Laboratory data

C (powder, graphite, graphitized carbon black Sterling FTG, isosteric, zero coverage, for C4H10) | measured | heat of adsorption 7.54 kcal/mol
Ni (powder, initial heat, powder from oxalate, for O2) | measured | heat of adsorption 100 kcal/mol
Ir ((111) face, coverage below 0.3, for CO, 298 K) | measured | heat of adsorption 43.9 kcal/mol
Rh (per O atom relative to free atom, averaged, densest face, for O) | measured | heat of adsorption 88 kcal/mol
C (powder, graphite, graphitized thermal carbon black, for carbon tetrachloride, 373 K) | measured | heat of adsorption 9.6 kcal/mol
C (graphite, cyclopropane; isosteric, zero-coverage limit, for C3H6, 244.2 to 296.7 K) | measured | heat of adsorption 5.5 kcal/mol
Fe ((110) face, per H atom, for H) | measured | heat of adsorption 64 kcal/mol
Ni ((100) face, binding energy per H atom, relative to atomic H, for H) | measured | heat of adsorption 64.4 kcal/mol
Ni (powder, initial heat, metal powder, for H2) | measured | heat of adsorption 27 kcal/mol
Ag (for Ar) | measured | heat of adsorption 3.5 kcal/mol
Ru ((100) face, coverage up to 0.6, for CO, 298 K) | measured | heat of adsorption 29.6 kcal/mol
Ta (atomically clean surface, for H2) | measured | heat of adsorption 50 kcal/mol